compound	unit cell (measured)
OsPS (arsenopyrite type, 298 K)	b = 5.779 Å
CuBe (Pm-3m, B2 (CsCl type))	a = 2.69 Å
Ag2Te (Ag2Te I (cubic), 1098 K)	a = 5.29 Å
LiMn2O4 (Fd-3m, spinel)	a = 8.242 Å
BN (P63/mmc, hexagonal (h-BN))	a = 2.504 Å, c = 6.666 Å
Mg2Er (P63/mmc, MgZn2 type)	a = 6.004 Å
NaSb (LiAs type)	a = 6.8 Å, b = 6.34 Å, c = 12.48 Å
MgSO4(H2O)1 (kieserite)	a = 6.89 Å, b = 7.69 Å, c = 7.65 Å
Nb3Al (Im-3m, bcc (A2), metastable, rapidly quenched)	a = 3.274 Å
BSr2Ca2Cu3O9 (P4/mmm)	a = 3.821 Å, c = 13.854 Å
ZrMn2 (P63/mmc)	a = 5.035 Å
LiTa3O8 (M (intermediate-temperature))	a = 9.413 Å, b = 11.522 Å, c = 5.05 Å
Ca3Si6O15(H2O)6 (okenite, triclinic, alternative cell from structure solution)	a = 18.5 Å, b = 7.29 Å, c = 22.45 Å
NaCl (Fm-3m)	a = 5.65 Å
Cr2Al (I4/mmm, MoSi2 type)	a = 3.004 Å, c = 8.647 Å
Ti2Rh	a = 3.078 Å, c = 9.882 Å
CsBe2BO3F2 (R32)	a = 4.439 Å, c = 21.125 Å
Mg6Cr2(OH)16CO3(H2O)4 (R-3m, stichtite)	a = 6.18 Å, c = 46.38 Å
NiMn (powder, β, cubic, precipitate isolated from aged Fe-Ni-Mn martensite)	a = 2.97 Å
SrBi2Ta2O9 (powder)	a = 5.522 Å, b = 5.527 Å, c = 25.012 Å
Sn19.3Cu4.7P22I8 (clathrate-I)	a = 10.852 Å
Tb2Ru3Ge5 (U2Co3Si5 type)	a = 9.793 Å, b = 12.41 Å, c = 5.742 Å
FeSi2 (P4/mmm, α)	c = 5.134 Å
H2S (cubic, molecular centres on fcc lattice)	a = 5.78 Å